## HgS (cubic)
Lab-measured results
unit cell: a = 5.82 Å

## RuP2 (loellingite, 298 K)
Lab-measured results
unit cell: a = 5.12 Å

## Y0.33TaO3 (monoclinic perovskite, monoclinic, gamma = 90.9 deg)
Lab-measured results
unit cell: a = 3.82 Å, b = 3.83 Å, c = 7.74 Å

## Rb2Mn3(VO4)2CO3 (P-31c)
Lab-measured results
unit cell: a = 5.25 Å, c = 22.7 Å

## Ag2CdGeS4 (orthorhombic)
Lab-measured results
unit cell: b = 6.83 Å

## Mn3O4 (powder, tetragonal, solvothermal synthesis at 200 C)
Lab-measured results
unit cell: a = 5.78 Å, c = 9.45 Å

## Cu3SbS4 (Fm-3m, film, ordered cubic)
Lab-measured results
unit cell: a = 10.74 Å

## Ba(Co0.33Ta0.67)O3 (hexagonal ordered perovskite, Ba(Sr0.33Ta0.67)O3 structure)
Lab-measured results
unit cell: a = 5.78 Å, c = 7.08 Å

## GdCoB4 (298 K)
Lab-measured results
unit cell: b = 11.45 Å

## CoFe (wairauite)
Lab-measured results
unit cell: a = 2.86 Å

## CoSi
Lab-measured results
unit cell: a = 4.43 Å

## MgNi2 (P63/mmc, C36, MgNi2 type)
Lab-measured results
unit cell: a = 4.81 Å, c = 15.77 Å

## HoCoGe (TiNiSi type)
Lab-measured results
unit cell: a = 6.85 Å, b = 4.2 Å, c = 7.25 Å

## Ni4Mo (I4/mmm, A6, disordered, face-centred tetragonal cell)
Lab-measured results
unit cell: a = 3.61 Å, c = 3.58 Å

## Na4Sn2Se6(H2O)13 (triclinic)
Lab-measured results
unit cell: a = 7.11 Å, b = 10.33 Å, c = 19.01 Å

## Bi2Sr2Ca2Cu3O10 (ceramic, 2223, Pb partly substituted for Bi, made with Ca2PbO4 addition)
Lab-measured results
unit cell: a = 3.82 Å, c = 37.1 Å